Laboratory data

Bi0.5Sb1.5Te3 (polycrystal, p-type nanostructured bulk, total, 473 K) | experimental | thermal conductivity 1.1 W/(m K)